- KPr(SO4)2 (P-1, mean K-O distance, for K-O): bond length (lab-measured) 2.96 Å
- CuSO4(H2O)5 (mean, for O-H): bond length (lab-measured) 0.96 Å
- CaTaO2N (Pnma, powder, orthorhombic perovskite, mixed O/N site, middle two of six bonds, for Ta-(O,N)): bond length (lab-measured) 2.026 Å
- SbCl5 (equatorial, for Sb-Cl): bond length (lab-measured) 2.29 Å
- Lu2SiO5 (C2/c, monoclinic, mean over 7-coordinated Lu(I) site, for Lu-O): bond length (lab-measured) 2.277 Å
- Cu7S4 (anilite, Cu(4) site, shortest, for Cu-S): bond length (lab-measured) 2.28 Å
- ScMnSi (P-62m, Fe2P type, for Mn-Si): bond length (lab-measured) 2.47 Å
- KFe(MoO4)2 (P-3c1, for Fe-O): bond length (lab-measured) 1.98 Å
- MgSO4(H2O)4 (water-sulfate bond with O...O 2.75 A, for O-H): bond length (lab-measured) 0.95 Å
- P (P4 molecular, for P-P): bond length (lab-measured) 2.21 Å
- KCoO2 (P4/nmm, for Co-O): bond length (lab-measured) 1.91 Å
- SbBr3 (short bonds, for Sb-Br): bond length (lab-measured) 2.5 Å